Reported measurements

[lab-measured] CeCu2Si2 (high-temperature Curie-Weiss fit, for Ce): effective paramagnetic moment = 2.68 μB
[lab-measured] U3O8 (averaged over all U atoms, from Curie constant, for U): effective paramagnetic moment = 1.39 μB
[lab-measured] NiF2 (for Ni): effective paramagnetic moment = 3.6 μB
[lab-measured] (NH4)Fe(SO4)2(H2O)12 (high spin, for Fe): effective paramagnetic moment = 5.9 μB
[lab-measured] MnS2 (Pa-3, pyrite, from Curie-Weiss fit, for Mn): effective paramagnetic moment = 6.1 μB
[lab-measured] CeIrSi3 (BaNiSn3 type, for Ce): effective paramagnetic moment = 2.59 μB
[lab-measured] Eu2(SO4)3(H2O)8 (for Eu): effective paramagnetic moment = 3.61 μB
[lab-measured] TmAu (Pm-3m, CsCl type, for Tm): effective paramagnetic moment = 7.32 μB
[lab-measured] Ni(NO3)2(H2O)6 (from Curie constant, for Ni): effective paramagnetic moment = 3.21 μB
[lab-measured] NiMnO3 (layered form with MnO5 square pyramids and NiO6 octahedra, average over Ni and Mn, paramagnetic above 111 K): effective paramagnetic moment = 4.34 μB
[lab-measured] ErAuGa (Pnma, TiNiSi type, for Er): effective paramagnetic moment = 9.6 μB
[lab-measured] K3Cr(NCS)6 (for Cr, 82 K): effective paramagnetic moment = 3.74 μB
[lab-measured] YBa2(Cu0.96Co0.04)3O7 (ceramic, per Co, from Curie constant slope for Co fractions up to 4%, for Co): effective paramagnetic moment = 3.7 μB
[lab-measured] YBa2Cu3O6.75 (polycrystal, orthorhombic, fit includes temperature-independent susceptibility, for Cu): effective paramagnetic moment = 0.3 μB
[lab-measured] CoCl2 (for Co, 300 K): effective paramagnetic moment = 5.47 μB
[lab-measured] CeIr3Si2 (Imma, polycrystal, ErRh3Si2 type, Curie-Weiss fit 100-300 K, for Ce): effective paramagnetic moment = 2.57 μB